Experiment gives Sm2S3 a melting point of 1993 K.

Experiment gives CuTlTe2 a melting point of 650 K.

Experiments find that GaI3 has a melting point of 486 K.

Experiments find that MnI2 (CdI2 type) has a melting point of 911 K.